Laboratory data

[experimental] W ((110) face, initial adsorption energy, for K): heat of adsorption = 2.75 eV
[experimental] W ((111) face, single W adatom on W surface, for W): heat of adsorption = 6 eV